Laboratory data

Q: What thermal conductivity has been measured for SiO2 (amorphous, 873 K)?
A: 1.76 W/(m K).

Q: What thermal conductivity has been measured for Sn (473 K)?
A: 60.3 W/(m K).

Q: What thermal conductivity has been measured for CuGe2P3 (F-43m, E1, F-43m, 300 K)?
A: 3.2 W/(m K).

Task: give the experimental result for FeSi2 (p- or n-type thermoelectric material, 670 K).
Answer: thermal conductivity 3.5 W/(m K)

Q: What thermal conductivity has been measured for Al (99% purity, 293 K)?
A: 220 W/(m K).

Q: What thermal conductivity has been measured for HfC (Fm-3m, rock salt)?
A: 22.15 W/(m K).

Task: give the experimental result for CdSe (P63mc, hexagonal, along a).
Answer: thermal conductivity 6.2 W/(m K)

Task: give the experimental result for GdB6 (cubic).
Answer: thermal conductivity 20.4 W/(m K)

Task: give the experimental result for ZrCo0.9Ni0.1Sb (F-43m, half-Heusler, n-type, approximate value, 298 K).
Answer: thermal conductivity 12 W/(m K)

Task: give the experimental result for AgSbSe2 (practically independent of temperature).
Answer: thermal conductivity 0.46 W/(m K)

Task: give the experimental result for Ni (commercially pure, low carbon).
Answer: thermal conductivity 91 W/(m K)

Q: What thermal conductivity has been measured for W (bcc, 1200 K)?
A: 115 W/(m K).